RuTe2 is known to have an energy gap of around 0.25 eV.

B4Ru4Sc has an energy gap of 0 eV. It is a metal.